formula	melting point (experimental) [°C]
Lu2SiO5	2050
In2Se3 (bulk)	890
Si (Fd-3m, diamond)	1415
Cs3Cr2Cl9	894
Gd (β, bcc)	1312
CsI (Tl-activated scintillator)	621
Na2Mo2O7	612
Al (polycrystal, interconnect wire)	660
Pt0.730Ni0.270 (solidus)	1710
SiCl3CN	-46.2
V3B2 (P4/mbm, U3Si2 type)	2070
Sc5Si3 (congruent)	2060
Ce2O3 (congruent)	2240
Cr2O3 (rhombohedral)	2275
BrNO3 (solid)	-42
CaMn4Si5O15 (rhodonite)	1200
ZnSnAs2 (distorted zincblende)	775
As2O3 (claudetite)	314
PrBr3	693
Mo	2620
LiBH4 (hexagonal)	277
ZnGa2S4 (thiogallate)	1248
CdSiAs2 (or peritectic or liquidus temperature)	857
Zr	1842